Measured properties

(NH4)AlSi3O8 (at 589 nm, buddingtonite, middle principal value) by measurement -> refractive index 1.531
ZnTe (n_infinity, electronic long-wavelength limit) by measurement -> refractive index 2.7
InSb (at 1000 nm) by measurement -> refractive index 4.24
Na2H2P2O7 (monoclinic, single listed value) by measurement -> refractive index 1.51
KAl3Si3O10(OH)2 (at 633.6 nm, muscovite, slow ray, thin mica sheet, in the basal plane) by measurement -> refractive index 1.598
KBr (at 6000 nm) by measurement -> refractive index 1.53
FeSiO3 (at 589 nm, clinoferrosilite, greatest principal value) by measurement -> refractive index 1.792
MgCO3 (R-3c, at 589 nm, magnesite, along c) by measurement -> refractive index 1.5
Na4Mg2(SO4)4(H2O)5 (at 589 nm, loeweite, in the basal plane) by measurement -> refractive index 1.49
Ge (at 1378 nm) by measurement -> refractive index 4.21
KClO4 (at 589 nm, orthorhombic, middle principal value, 298 K) by measurement -> refractive index 1.4736
VOSO4 (at 589 nm, least principal value) by measurement -> refractive index 1.731
ZnO (P63mc, wurtzite, one of two listed values) by measurement -> refractive index 2.008
NH4UO2PO4(H2O)3 (at 589 nm, least principal value) by measurement -> refractive index 1.564
NaCa2Al5Si5O20(H2O)6 (at 589 nm, thomsonite, least principal value) by measurement -> refractive index 1.515
ZnS (at 400 nm, hexagonal, along c) by measurement -> refractive index 2.564
KGd(WO4)2 (at 1070 nm, monoclinic, least principal value) by measurement -> refractive index 1.978
NH4ClO4 (solid) by measurement -> refractive index 1.48
Pb (at 589 nm) by measurement -> refractive index 2.6
PbCu(SO4)(OH)2 (at 589 nm, linarite, monoclinic, greatest principal value) by measurement -> refractive index 1.859
Ca1.98Na0.015Al1.985Fe0.94Mn0.02Mg0.025Si3.06O12(OH) (at 589 nm, epidote, natural, least principal value) by measurement -> refractive index 1.729
CaMgSiO4 (at 589 nm, monticellite, middle principal value) by measurement -> refractive index 1.65
Ta2O5 (film, plasma-anodized film) by measurement -> refractive index 2.1
Mg(OH)2 (P-3m1, at 589 nm, brucite, in the basal plane) by measurement -> refractive index 1.57